Measured properties

By experiment, one obtains for Ca(NO2)2(H2O)4 (tetragonal, 293 K) a density of 1.72 g/cm³.

Measurements on KAlSi3O8 (microcline, amazonite) yield a density of 2.56 g/cm³.

By experiment, one obtains for GdS a density of 7.26 g/cm³.

Measurements on S (specific gravity of mineral) yield a density of 2.07 g/cm³.

By experiment, one obtains for SiC (F-43m, zincblende, 300 K) a density of 3.17 g/cm³.

By experiment, one obtains for Fe3Al4(PO4)4(OH)6(H2O)2 (P-1, gormanite, specific gravity) a density of 3.1 g/cm³.

Measurements on Pu (P21/m, α, X-ray density, 294 K) yield a density of 19.816 g/cm³.

Measurements on HgCl2 (293 K) yield a density of 5.42 g/cm³.

Measurements on Ag0.82La3SnS7 (hexagonal, 533 K) yield a density of 4.966 g/cm³.

Measurements on Rh2Si (Pnma, α-Co2Si type) yield a density of 9.9 g/cm³.

By experiment, one obtains for LaS (cubic, 298 K) a density of 5.61 g/cm³.

Measurements on ZrSiO4 (zircon, nonmetamict, 298 K) yield a density of 4.675 g/cm³.

By experiment, one obtains for Zn (293 K) a density of 7.15 g/cm³.

By experiment, one obtains for Ti0.47V0.53 (β) a density of 5.328 g/cm³.

By experiment, one obtains for C (Fd-3m, diamond, average of 35 natural diamonds, 298 K) a density of 3.5152 g/cm³.

Measurements on Zn2Pb4(SiO4)(Si2O7)(SO4) (queitite, calculated from X-ray cell) yield a density of 6.07 g/cm³.

Measurements on Pb2Sb2S5 (monoclinic, calculated from lattice parameters) yield a density of 5.692 g/cm³.

Measurements on SiO2 (C2/c, coesite, natural) yield a density of 2.87 g/cm³.

By experiment, one obtains for CaF2 (Fm-3m, fluorite, specific gravity) a density of 3.2 g/cm³.

By experiment, one obtains for CrN (cubic, theoretical) a density of 6.14 g/cm³.

Measurements on KHF2 (I4/mcm, tetragonal) yield a density of 2.37 g/cm³.

Measurements on VCl3 (R-3) yield a density of 2.87 g/cm³.

By experiment, one obtains for AlN (reinforcement filament or whisker, from specific gravity) a density of 3.3 g/cm³.

Measurements on Fe (initial density of shock-wave samples) yield a density of 7.853 g/cm³.

By experiment, one obtains for CdAl2Te4 a density of 5.1 g/cm³.

Measurements on TiB2 (particles or whiskers) yield a density of 4.5 g/cm³.

By experiment, one obtains for CaAl2Si2O8 (P63/mcm, hexagonal, 298 K) a density of 2.786 g/cm³.

By experiment, one obtains for Zr (α, hcp, 293 K) a density of 6.52 g/cm³.

Measurements on TaC (Fm-3m, NaCl type, theoretical density) yield a density of 14.44 g/cm³.

By experiment, one obtains for LaF3 (laser host, lightly Yb-doped) a density of 5.94 g/cm³.

By experiment, one obtains for Ca(Er0.5Nb0.5)O3 (perovskite-type) a density of 5.592 g/cm³.

Measurements on Pu (polycrystal, as-cast, high-purity sample) yield a density of 19.63 g/cm³.